## SrY2O4 (Pnma, ceramic, elastic)
Measured results
Debye temperature: 471 K